## Ti0.967Co0.033 (for Ti, 1073 to 1723 K)
Measured results
activation energy of diffusion: 147 kJ/mol

## Ca5(PO4)3Cl (chlorapatite, 3He, meteoritic mineral, for He)
Measured results
activation energy of diffusion: 109 kJ/mol

## Mg3Al2Si3O12 (pyrope, diffusion of water, for H2O)
Measured results
activation energy of diffusion: 254 kJ/mol

## Th (Fm-3m, fcc, for Th)
Measured results
activation energy of diffusion: 320 kJ/mol

## Si (for Al)
Measured results
activation energy of diffusion: 334 kJ/mol

## Hf (polycrystal, range spans α and β phases, for Cr, 1183 to 2173 K)
Measured results
activation energy of diffusion: 214 kJ/mol

## Fe (Fm-3m, γ, for Fe)
Measured results
activation energy of diffusion: 270 kJ/mol

## Cd (for Cd, in the basal plane, 420 to 600 K)
Measured results
activation energy of diffusion: 82 kJ/mol

## MgO (polycrystal, Si-doped (about 2000 ppm), sintered at 1250 C, volume diffusion, for O, 1603 to 1643 K)
Measured results
activation energy of diffusion: 753 kJ/mol

## Cu0.995Sb0.005 (polycrystal, for Cu, 1005 to 1145 K)
Measured results
activation energy of diffusion: 200 kJ/mol

## Mo0.0294Ni0.9706 (polycrystal, for C, 873 to 1173 K)
Measured results
activation energy of diffusion: 159 kJ/mol

## Al2O3 (R-3c, polycrystal, α, for Al, 1943 to 2178 K)
Measured results
activation energy of diffusion: 477 kJ/mol

## Nb (for Fe)
Measured results
activation energy of diffusion: 325 kJ/mol

## Ti (alpha, for P, in the basal plane, 973 to 1123 K)
Measured results
activation energy of diffusion: 138 kJ/mol

## W (α, interdiffusion at 5 at.% Ru, from highest temperatures, for Ru, 1573 to 2298 K)
Measured results
activation energy of diffusion: 392 kJ/mol

## Th0.98U0.02O2 (>95% dense, reactor irradiated, for I, 1290 to 1790 K)
Measured results
activation energy of diffusion: 287 kJ/mol

## Cr0.05Fe0.95 (interdiffusion, for Cr-Fe, 1049 to 1124 K)
Measured results
activation energy of diffusion: 292 kJ/mol

## Ti (β, for C)
Measured results
activation energy of diffusion: 203 kJ/mol

## CaTiSiO5 (titanite, for He)
Measured results
activation energy of diffusion: 187 kJ/mol

## Si (for K, 800 to 1060 K)
Measured results
activation energy of diffusion: 72 kJ/mol

## Fe0.9062Si0.0938 (chemical diffusion, for Si, 1173 to 1373 K)
Measured results
activation energy of diffusion: 213 kJ/mol

## Fe (Fm-3m, γ, just above 900 C, for C)
Measured results
activation energy of diffusion: 144 kJ/mol

## Fe (Fm-3m, γ, interstitial diffusion, for N)
Measured results
activation energy of diffusion: 169 kJ/mol

## Mg3Al2(SiO4)3 (pyrope garnet, for Mg, 1023 to 1173 K)
Measured results
activation energy of diffusion: 239 kJ/mol